| formula | unit cell, experimental |
|---|---|
| Fe2N (ζ (orthorhombic)) | a = 2.76 Å, b = 4.83 Å, c = 4.42 Å |
| CdO (298 K) | a = 4.69 Å |